composition	resistivity (measured) [μΩ cm]
Mg (printed as electrical conductivity, 273 K)	4.31
W (Im-3m, bcc, given as electrical conductivity)	5.49
W (298 K)	5.26
Fe (DC conductivity, 298 K)	10
RuO2 (P42/mnm, rutile, 300 K)	35.2
Ga (at normal temperature, along a)	17.3
Pd0.603Ag0.397 (40 wt% Ag alloy)	42
Sb (773 K)	154